When Ni3(VO4)2 is measured, the unit cell is a = 5.906 Å, b = 11.38 Å, c = 8.24 Å.
When ZrIn3 (I4/mmm, TiAl3 type (DO22), high-temperature form) is measured, the unit cell is a = 4.24 Å.
When HfN (cubic) is measured, the unit cell is a = 4.52 Å.
When NdGaO3 (GdFeO3-type perovskite, ambient conditions) is measured, the unit cell is a = 5.428 Å, b = 5.498 Å, c = 7.708 Å.
When Cu0.83Si0.17 (δ, tetragonal) is measured, the unit cell is a = 8.815 Å, c = 7.903 Å.
Researchers measured W2B5 (P63/mmc, hexagonal) and found that its unit cell is a = 2.982 Å, c = 13.87 Å.
When Mg41Ce5 (Mg41Ce5 type, tI92) is measured, the unit cell is a = 14.78 Å, c = 10.43 Å.
Researchers measured La4MgNi19 (3R, A5B19 type) and found that its unit cell is a = 5.03 Å, c = 48.235 Å.
Researchers measured NaSbO3 (R-3m) and found that its unit cell is a = 5.299 Å, c = 15.96 Å.
Researchers measured BaC6 (P63/mmc) and found that its unit cell is a = 4.302 Å, c = 10.51 Å.
When Zn0.98Ni0.02O (P63mc, film, wurtzite, nominal Ni content) is measured, the unit cell is a = 3.239 Å, c = 5.189 Å.
When NbC0.92 (Fm-3m, NaCl type) is measured, the unit cell is a = 4.469 Å.
When Th2S5 (tetragonal) is measured, the unit cell is a = 7.64 Å, c = 10.2 Å.
Researchers measured SrFeO2.875 (powder, orthorhombic cell, Immm) and found that its unit cell is a = 10.919 Å, b = 10.904 Å, c = 7.685 Å.
Researchers measured Gd2Ba4Cu7O15 (247, O15-delta) and found that its unit cell is a = 3.872 Å, b = 3.879 Å, c = 50.36 Å.
Researchers measured ZrO2 (monoclinic) and found that its unit cell is a = 5.15 Å, b = 5.212 Å, c = 5.315 Å.
Researchers measured BaIr0.3Co0.7O2.84 (P63/mmc, 10H) and found that its unit cell is a = 5.707 Å, c = 23.846 Å.
Researchers measured AsSbS3 (getchellite) and found that its unit cell is a = 11.85 Å, b = 8.99 Å, c = 10.16 Å.
Researchers measured Na3Zn2SbO6 and found that its unit cell is a = 5.364 Å, b = 9.272 Å, c = 5.665 Å.
When Al2TiO5 (powder, orthorhombic) is measured, the unit cell is b = 9.43 Å.
When Mg4Ga4Ge3O16 (surinamite-type polytype, A2/a) is measured, the unit cell is a = 10.073 Å, b = 23.733 Å, c = 10.324 Å.
When AgZn (bcc-type, more or less ordered) is measured, the unit cell is a = 3.16 Å.
Researchers measured GeTe (rhombohedral) and found that its unit cell is a = 4.17 Å, c = 10.66 Å.
Researchers measured La (Fm-3m, β, fcc, 598 K) and found that its unit cell is a = 5.303 Å.
When La0.88Ce0.12FeO3 (powder, orthorhombic perovskite) is measured, the unit cell is a = 5.561 Å, b = 7.855 Å, c = 5.551 Å.
Researchers measured Ba8CoRh6O21 ((Co,Rh)O3 chain subsystem repeat only, not the full supercell) and found that its unit cell is c = 2.595 Å.
Researchers measured Pb3In6.67S13 (B2/m setting, unique axis c, gamma 91.3 deg) and found that its unit cell is a = 38.13 Å, b = 13.81 Å, c = 3.87 Å.
Researchers measured Rb2Pt(CN)4(FHF)0.40 (I4/mcm) and found that its unit cell is a = 12.689 Å, c = 5.595 Å.
When Ta5N6 (P63/mcm, hexagonal) is measured, the unit cell is a = 5.213 Å, c = 10.426 Å.
Researchers measured Yb (P63/mmc, α, hcp, below -3 C) and found that its unit cell is a = 3.88 Å, c = 6.386 Å.
When CuS (P63/mmc, covellite) is measured, the unit cell is a = 3.78 Å, c = 16.35 Å.
When CrTaO4 (P42/mnm, rutile type) is measured, the unit cell is a = 4.635 Å, c = 3.015 Å.